According to lab measurements, Ba0.6K0.4BiO3 (Pm-3m, cubic perovskite, 300 K) has a unit cell of a = 4.286 Å. In the laboratory, Sb2Te (P-3m1) shows a unit cell of a = 4.25 Å, c = 17.58 Å. According to lab measurements, Na0.04WO2.96F0.04 (tetragonal bronze, approximate composition) has a unit cell of a = 5.256 Å, c = 3.89 Å. In the laboratory, Sr (Fm-3m, fcc (A1), 293 K) shows a unit cell of a = 6.086 Å. According to lab measurements, Mg(H2PO2)2(H2O)6 (I41/acd) has a unit cell of a = 10.36 Å, c = 20.46 Å. In the laboratory, NbSSe (P63/mmc, 2Ha-NbS2 type) shows a unit cell of a = 3.382 Å, c = 12.321 Å. According to lab measurements, NpTe3 (NdTe3 type) has a unit cell of a = 4.355 Å, b = 25.4 Å, c = 4.355 Å. According to lab measurements, Ag2CuPbBi6S13 (mummeite) has a unit cell of a = 13.47 Å, b = 4.06 Å, c = 21.63 Å.